Experimental results

Experiments find that YS (cubic) has a density of 4.5 g/cm³.